Some typical values of the forbidden gap are 1.7 eV for SbSeI and 1.7 eV for Sb2S3.